Reported measurements

According to lab measurements, SiO2 (quartz (trigonal), 298 K) has an elastic constant C14 of -18.04 GPa.
In the laboratory, SiO2 (α, 298 K) shows an elastic constant C14 of -17.8 GPa.
In the laboratory, SiO2 (α-quartz, 298 K) shows an elastic constant C14 of -18.25 GPa.
In the laboratory, LiNbO3 (trigonal 3m, 298 K) shows an elastic constant C14 of 9 GPa.